Ti0.66Nb0.34 (for Nb, 1333 to 2023 K) by measurement -> activation energy of diffusion 50.5 kcal/mol
Co (chemical diffusion, 0-5 at% W, for W, 1373 to 1573 K) by measurement -> activation energy of diffusion 56.9 kcal/mol
Zr0.85Mo0.15 (polycrystal, for Zr, 1473 to 1773 K) by measurement -> activation energy of diffusion 53.5 kcal/mol
Co (polycrystal, for Fe, 1377 to 1576 K) by measurement -> activation energy of diffusion 62.7 kcal/mol
Al (Fm-3m, fcc, 0.50 at.% Si, for Si, 738 to 873 K) by measurement -> activation energy of diffusion 30.55 kcal/mol
UO2 (polycrystal, for Pu, 1473 to 1773 K) by measurement -> activation energy of diffusion 97.3 kcal/mol
Ag (for Ag) by measurement -> activation energy of diffusion 45.7 kcal/mol
C (polycrystal, graphite, apparent, slow steady release stage, irradiated uranium-impregnated graphite, for Xe, 1173 to 1763 K) by measurement -> activation energy of diffusion 49 kcal/mol
Fe0.98Sb0.02 (chemical interdiffusion, for Sb, 1053 to 1223 K) by measurement -> activation energy of diffusion 56.7 kcal/mol
Ge (for Ge) by measurement -> activation energy of diffusion 74 kcal/mol
Ag0.987Pb0.013 (for Ag) by measurement -> activation energy of diffusion 42.7 kcal/mol
Fe (Fm-3m, γ, for Ti, 1348 to 1498 K) by measurement -> activation energy of diffusion 60 kcal/mol
Au (for Ag) by measurement -> activation energy of diffusion 40 kcal/mol
Pd (polycrystal, for Pd, 1373 to 1523 K) by measurement -> activation energy of diffusion 59.6 kcal/mol
Mg (P63/mmc, hcp, for Mg, along c) by measurement -> activation energy of diffusion 32.2 kcal/mol
Pb (polycrystal, for Co, 383 to 573 K) by measurement -> activation energy of diffusion 11.09 kcal/mol
Fe (Im-3m, polycrystal, α, for W, 973 to 1173 K) by measurement -> activation energy of diffusion 63.5 kcal/mol
GeO2 (amorphous, vitreous, for He) by measurement -> activation energy of diffusion 4.9 kcal/mol
Co0.7Ni0.3 (polycrystal, paramagnetic region, for Co, 1323 to 1523 K) by measurement -> activation energy of diffusion 67 kcal/mol
Fe (Im-3m, α (bcc), for Co) by measurement -> activation energy of diffusion 65 kcal/mol
Cu0.506Pt0.494 (for Pt, 1307 to 1560 K) by measurement -> activation energy of diffusion 59.5 kcal/mol
Pt (14.9 at% Ni alloy, for Ni, 1316 to 1674 K) by measurement -> activation energy of diffusion 43.1 kcal/mol
Kr (solid, for Kr, 90 to 115 K) by measurement -> activation energy of diffusion 4.8 kcal/mol
Be (for Ag, along c, 929 to 1170 K) by measurement -> activation energy of diffusion 39.1 kcal/mol
Ti0.85Mo0.15 (polycrystal, for U, 1173 to 1673 K) by measurement -> activation energy of diffusion 59.6 kcal/mol
Nb0.32U0.68 (γ, chemical interdiffusion, for Nb, 1348 to 1573 K) by measurement -> activation energy of diffusion 69.7 kcal/mol
Al0.506Zn0.494 (for Zn, 598 to 713 K) by measurement -> activation energy of diffusion 21.9 kcal/mol
Ag0.7Zn0.3 (for Zn) by measurement -> activation energy of diffusion 35.21 kcal/mol
Tl (P63/mmc, hcp, for Ag, along a, 358 to 499 K) by measurement -> activation energy of diffusion 11.8 kcal/mol
Si (crystal preannealed at 1350 C, for O, 543 to 673 K) by measurement -> activation energy of diffusion 58.6 kcal/mol
Ni (polycrystal, for Co, 1123 to 1643 K) by measurement -> activation energy of diffusion 64.4 kcal/mol
Mo (polycrystal, for Mo, 2143 to 2353 K) by measurement -> activation energy of diffusion 100.8 kcal/mol